Experimental results

Q: What bond length has been measured for CaAu2Ge2 (I4/mmm, ThCr2Si2 type, for Ge-Ge)?
A: 2.48 Å.

Q: What bond length has been measured for CaNaAlSi2O7 (P-421m, melilite, for Al-O)?
A: 1.762 Å.

Q: What bond length has been measured for C60 (fullerene C60, shorter of two intramolecular bonds, for C-C)?
A: 1.4 Å.

Task: give the experimental result for LaCuO3 (rhombohedral perovskite, for Cu-O).
Answer: bond length 1.94 Å

Q: What bond length has been measured for Nb3In (Pm-3n, A15, for Nb-Nb)?
A: 2.652 Å.

Task: give the experimental result for Fe2SiS4 (mean M-X distance, for Fe-S).
Answer: bond length 2.549 Å

Q: What bond length has been measured for (SCl3)(Ti2Cl9) (rhombohedral, for S-Cl)?
A: 1.974 Å.

Task: give the experimental result for CeAs (six-coordinate structure, for Ce-As).
Answer: bond length 3.03 Å

Q: What bond length has been measured for RbFeS2 (C2/c, intra-chain Fe-Fe distance, uniform, for Fe-Fe)?
A: 2.71 Å.

Task: give the experimental result for Sn (shorter of two near-neighbour distances, 4+2 coordination, for Sn-Sn).
Answer: bond length 3.02 Å

Q: What bond length has been measured for Ca(IO3)2(H2O)6 (shortest of three I-O bonds, for I-O)?
A: 1.78 Å.

Task: give the experimental result for SiO2 (rutile type, other two of the six M-X bonds, for Si-O).
Answer: bond length 1.808 Å